[experimental] Fe2O3 (R-3c, hematite, printed as specific gravity): density = 5.3 g/cm³
[experimental] H2O (hexagonal, 273 K): density = 0.92 g/cm³
[experimental] Ca(UO2)2(AsO4)2(H2O)8 (P4/nmm, meta-uranospinite, calculated from cell): density = 3.6 g/cm³
[experimental] BaMg(CO3)2 (R32, norsethite, natural): density = 3.8 g/cm³
[experimental] H2O (P63cm, ice, hexagonal): density = 0.92 g/cm³
[experimental] MoO2 (P21/c, tugarinovite, calculated from X-ray cell): density = 6.6 g/cm³
[experimental] Ba4Sm7(Si12N23O)(BN3) (calculated from X-ray cell): density = 5.6 g/cm³
[experimental] Si3N4 (hexagonal): density = 3.2 g/cm³
[experimental] MoSi2 (tetragonal): density = 6.3 g/cm³
[experimental] Mn2O3 (Ia-3, bixbyite, mineral, cubic form stabilised by trace Fe): density = 5 g/cm³
[experimental] ZnF2: density = 4.8 g/cm³
[experimental] PbMoO4 (I41/a, wulfenite, specific gravity): density = 6.8 g/cm³